Measured properties

[experimental] SiO2 (α-quartz, in the basal plane, 273 to 391 K): linear thermal expansion coefficient = 14.2 10⁻⁶/K
[experimental] SiO2 (amorphous, fused quartz, 273 to 573 K): linear thermal expansion coefficient = 0.55 10⁻⁶/K
[experimental] Y2O3 (cubic, 300 K): linear thermal expansion coefficient = 6.4 10⁻⁶/K
[experimental] Pb (Fm-3m, fcc, mean value): linear thermal expansion coefficient = 28.7 10⁻⁶/K
[experimental] AgCl (120 K): linear thermal expansion coefficient = 22.8 10⁻⁶/K
[experimental] Zn (P63/mmc, polycrystal, hcp, 298 K): linear thermal expansion coefficient = 30.2 10⁻⁶/K
[experimental] PbTh(VO4)2 (β, zircon type, tetragonal, along c, 1173 K): linear thermal expansion coefficient = 11.3 10⁻⁶/K
[experimental] WO3 (orthorhombic, along b, 753 to 953 K): linear thermal expansion coefficient = -1.3 10⁻⁶/K
[experimental] NaClO3 (313 K): linear thermal expansion coefficient = 45.3 10⁻⁶/K
[experimental] CoSi (298 K): linear thermal expansion coefficient = 10 10⁻⁶/K
[experimental] SrSmCo1.2Mn0.8O6 (double perovskite, oxygen-deficient (O6-delta), wide-range average, may include chemical expansion, 298 to 1123 K): linear thermal expansion coefficient = 17.5 10⁻⁶/K
[experimental] GaAs (F-43m, zincblende): linear thermal expansion coefficient = 6 10⁻⁶/K